| Compound | E_g (eV) |
|---|---|
| Hg3K | 0 |
| KHgC4 | 0 |
| KFeS2 | 0.35 |
| K0.3MoO3 | 0.15 |